Table 9. Band gap of some solids
Material	$E_g$ (eV)
RbI	6.1
Re₂Zr	0